Values from experiment

composition	density (measured) [g/cm³]
PuC2 (tetragonal)	10.88
AlO(OH) (Pnma, diaspore)	3.36
CdGeAs2	5.612
UO2(NO3)2(H2O)6 (orthorhombic, 286 K)	2.807
SiO (amorphous, film, evaporated at 1350 C, 300 K)	2.3
Fe0.764Al0.236 (nominal 13% Al by weight)	6.7
Os (293 K)	22.5
ZnS (β)	4.14
Mg3Al2(SiO4)3 (pyrope)	3.5
NH4HCO3 (orthorhombic)	1.522
V2O5 (specific gravity relative to water, 293 K)	3.36
YbB4	7.22
HgO (powder, yellow)	11.14
NaAlSi3O8 (albite (triclinic feldspar))	2.62
Cu2Pb2(SeO3)(SeO4)(OH)4 (P21/m, schmiederite, from X-ray cell)	5.63
Cu7S4 (Pnma, anilite, calculated from X-ray cell)	5.68
Al9N7O3 (27R, calculated from lattice parameters)	3.26
TlMnBr3 (Pnma, NH4CdCl3 type, 298 K)	5.73
FeO(OH) (goethite, specific gravity)	4.28
Bi (293 K)	9.781
NiSeO4(H2O)6 (P41212, tetragonal)	2.314
K2Cr2O7 (lopezite)	2.7
Al2O3 (γ, spinel)	3.619
SrSe (Fm-3m, NaCl type, calculated (X-ray) density)	4.53
SiO2 (amorphous, synthetic fused silica)	2.2
ZnO (P63mc, wurtzite)	5.692
SrTiO3 (cubic, 293 K)	5.116